formula & method & unit cell \\
\hline
In2Te3 (F-43m, α, cubic) & experiment & a = 18.4 Å \\
CeGa2 (P6/mmm, C32) & experiment & a = 4.3 Å, c = 4.31 Å \\
U2N3 (α, Mn2O3 type, hyperstoichiometric U2N3+x) & experiment & a = 10.69 Å \\
Ca4In2N (tetragonal) & experiment & c = 29.1 Å \\
Rb2MnF4 (tetragonal) & experiment & a = 4.25 Å, c = 13.92 Å \\
Na3P3O9 & experiment & a = 7.93 Å, b = 13.14 Å, c = 7.75 Å \\
Li (Im-3m, bcc, 99.92% Li, 293 K) & experiment & a = 3.51 Å \\
Fe7S8 (P3121, pyrrhotite 3C) & experiment & a = 6.87 Å, c = 17.05 Å \\